Laboratory data

## Mn (293 K)
Lab-measured results
density: 7.48 g/cm³

## CrI2
Lab-measured results
density: 5.196 g/cm³

## Pr4Si3S12 (rhombohedral, calculated from X-ray cell)
Lab-measured results
density: 4.21 g/cm³

## FeSi2 (β, 300 K)
Lab-measured results
density: 4.93 g/cm³

## KAl2(AlSi3)O10(OH)2 (muscovite, 298 K)
Lab-measured results
density: 2.93 g/cm³

## ScI3
Lab-measured results
density: 4.7 g/cm³

## FeS2 (pyrite, approximate, 298 K)
Lab-measured results
density: 5.02 g/cm³

## WCl4 (orthorhombic)
Lab-measured results
density: 4.624 g/cm³